Experimental results

According to lab measurements, Fe (whisker) has a Young's modulus of 200 GPa.
In the laboratory, Nb (bcc, 294 K) shows a Young's modulus of 110 GPa.
In the laboratory, SiC (whiskers, typical manufacturer value) shows a Young's modulus of 600 GPa.
According to lab measurements, Ti (polycrystal, α, commercially pure Grade 1, annealed) has a Young's modulus of 100 GPa.
In the laboratory, BeAl2O4 (alexandrite (chrysoberyl), Cr-doped) shows a Young's modulus of 446 GPa.
In the laboratory, SiC (ceramic, pressureless sintered, density 3.09 g/cm3) shows a Young's modulus of 405 GPa.
According to lab measurements, Ni40Cu6Ti16Zr28Al10 (amorphous) has a Young's modulus of 111 GPa.
According to lab measurements, Co (α, hcp) has a Young's modulus of 203 GPa.
In the laboratory, Cr (bcc) shows a Young's modulus of 298 GPa.
According to lab measurements, Se (amorphous, 293 K) has a Young's modulus of 10.3 GPa.
According to lab measurements, Au (polycrystal, coarse-grained, 80 K) has a Young's modulus of 82.9 GPa.
In the laboratory, Al (polycrystal, 99.5% pure, as cast) shows a Young's modulus of 69 GPa.
In the laboratory, Mo (1273 K) shows a Young's modulus of 274.59 GPa.
In the laboratory, Sn (isotropic) shows a Young's modulus of 49.9 GPa.
According to lab measurements, V3Si has a Young's modulus of 213 GPa.
According to lab measurements, Pd0.603Ag0.397 (40 wt% Ag alloy) has a Young's modulus of 135 GPa.
According to lab measurements, Ar (solid, 0 K) has a Young's modulus of 3.5 GPa.
In the laboratory, Cu (polycrystal, cold-rolled) shows a Young's modulus of 125 GPa.
According to lab measurements, Be (P63/mmc, α, hcp, in the basal plane) has a Young's modulus of 274.59 GPa.
According to lab measurements, RuAl (Pm-3m, B2) has a Young's modulus of 267 GPa.
In the laboratory, Bi12GeO20 shows a Young's modulus of 82 GPa.
In the laboratory, Be (873 K) shows a Young's modulus of 200 GPa.
According to lab measurements, SiO2 (amorphous, 298 K) has a Young's modulus of 73.08 GPa.
In the laboratory, La (hexagonal close-packed) shows a Young's modulus of 38.4 GPa.
According to lab measurements, C60 (solvated crystals) has a Young's modulus of 15.9 GPa.
In the laboratory, Ru (hcp) shows a Young's modulus of 422 GPa.
In the laboratory, Al2O3 (substrate) shows a Young's modulus of 415 GPa.
In the laboratory, Si (film, CVD polysilicon) shows a Young's modulus of 165 GPa.
According to lab measurements, Zn (P63/mmc, hcp) has a Young's modulus of 92.67 GPa.
According to lab measurements, Pr has a Young's modulus of 38 GPa.
According to lab measurements, HfC has a Young's modulus of 464 GPa.
In the laboratory, B4C (ceramic, hot pressed, minor secondary phases) shows a Young's modulus of 459 GPa.